{"formula": "PaCl4 (body-centred tetragonal)", "source": "experimental", "Curie-Weiss temperature [K]": 157}
{"formula": "Zn0.8Mn2.2O4", "source": "experimental", "Curie-Weiss temperature [K]": -600}
{"formula": "LaMnO3 (Pnma, orthorhombic perovskite)", "source": "experimental", "Curie-Weiss temperature [K]": 46}
{"formula": "VI2 (P-3m1, CdI2 type)", "source": "experimental", "Curie-Weiss temperature [K]": -143}
{"formula": "Cs4O6 (powder, Curie-Weiss fit above 200 K at 5 T; sample contains about 7% CsO2, 200 to 300 K)", "source": "experimental", "Curie-Weiss temperature [K]": -4.5}
{"formula": "Eu2Pb (Pnma, PbCl2 type)", "source": "experimental", "Curie-Weiss temperature [K]": -7}
{"formula": "Na5Fe3F14 (powder, γ)", "source": "experimental", "Curie-Weiss temperature [K]": -95}
{"formula": "GdFeB4 (Pbam, YCrB4 type, fit above 77 K; possible magnetic impurities)", "source": "experimental", "Curie-Weiss temperature [K]": -46}
{"formula": "ZnMn0.5Ga1.5O4 (spinel, slowly cooled)", "source": "experimental", "Curie-Weiss temperature [K]": -95}
{"formula": "LiMn2O4 (spinel)", "source": "experimental", "Curie-Weiss temperature [K]": -300}
{"formula": "UGa2 (hexagonal, simple Curie-Weiss fit, along c)", "source": "experimental", "Curie-Weiss temperature [K]": -148}
{"formula": "Fe2F5(H2O)2 (Curie-Weiss fit 200-250 K)", "source": "experimental", "Curie-Weiss temperature [K]": -179}